Experimental results

In the laboratory, GaSe (298 K) shows a formation enthalpy of -38 kcal/mol.